{"formula": "W (at elevated temperature)", "source": "experimental", "mean surface energy [J/m²]": 2.9}
{"formula": "Pt (at melting point)", "source": "experimental", "mean surface energy [J/m²]": 2.28}
{"formula": "MgO (in vacuum, 298 K)", "source": "experimental", "mean surface energy [J/m²]": 1}
{"formula": "Be", "source": "experimental", "mean surface energy [J/m²]": 1}
{"formula": "Mo (in argon, 2623 K)", "source": "experimental", "mean surface energy [J/m²]": 1.96}
{"formula": "Ag (solid/vapour, average over faces, 1180 K)", "source": "experimental", "mean surface energy [J/m²]": 1.14}
{"formula": "Al2O3 (R-3c, corundum, 2120 K)", "source": "experimental", "mean surface energy [J/m²]": 0.9}
{"formula": "Zn", "source": "experimental", "mean surface energy [J/m²]": 1.02}
{"formula": "Pt (solid-vapor, at the melting point)", "source": "experimental", "mean surface energy [J/m²]": 2.28}
{"formula": "TiC (1373 K)", "source": "experimental", "mean surface energy [J/m²]": 1.19}
{"formula": "Pb (solid-vapor interface)", "source": "experimental", "mean surface energy [J/m²]": 0.5}
{"formula": "MgO (powder, internal surface energy (enthalpy), not free energy, 298 K)", "source": "experimental", "mean surface energy [J/m²]": 1.04}
{"formula": "W (near the melting point)", "source": "experimental", "mean surface energy [J/m²]": 2.65}
{"formula": "Cu (in helium, 1273 K)", "source": "experimental", "mean surface energy [J/m²]": 1.68}
{"formula": "Fe (δ, at the melting point)", "source": "experimental", "mean surface energy [J/m²]": 2.08}
{"formula": "Ni (fcc, best value, extrapolated to 0 K, 0 K)", "source": "experimental", "mean surface energy [J/m²]": 2.27}
{"formula": "CaCO3 (calcite, bulk value)", "source": "experimental", "mean surface energy [J/m²]": 0.23}
{"formula": "CaO", "source": "experimental", "mean surface energy [J/m²]": 1.31}
{"formula": "Sn (surface tension of solid, 488 K)", "source": "experimental", "mean surface energy [J/m²]": 0.685}
{"formula": "TiO2 (Pbca, brookite)", "source": "experimental", "mean surface energy [J/m²]": 1}
{"formula": "Au (in equilibrium with own vapor, 1300 K)", "source": "experimental", "mean surface energy [J/m²]": 1.41}
{"formula": "Ag (solid-vapour surface energy)", "source": "experimental", "mean surface energy [J/m²]": 1.2}
{"formula": "Ag (crystal-vapour)", "source": "experimental", "mean surface energy [J/m²]": 1.14}
{"formula": "CaO (powder, internal surface energy (enthalpy), not free energy, 298 K)", "source": "experimental", "mean surface energy [J/m²]": 1.31}
{"formula": "TaC (1373 K)", "source": "experimental", "mean surface energy [J/m²]": 1.29}
{"formula": "NaCl (powder, total surface energy (enthalpy), fine particles about 1 um)", "source": "experimental", "mean surface energy [J/m²]": 0.276}
{"formula": "Ag (solid-vapor, high temperature)", "source": "experimental", "mean surface energy [J/m²]": 1.2}
{"formula": "Pb (590 K)", "source": "experimental", "mean surface energy [J/m²]": 0.62}
{"formula": "Fe (δ, solid at melting point)", "source": "experimental", "mean surface energy [J/m²]": 2.08}
{"formula": "Ag (in He or H2, 1173 K)", "source": "experimental", "mean surface energy [J/m²]": 1.14}
{"formula": "Sn (496 K)", "source": "experimental", "mean surface energy [J/m²]": 0.685}
{"formula": "Fe (in inert atmosphere, averaged over orientations, 1723 K)", "source": "experimental", "mean surface energy [J/m²]": 2.1}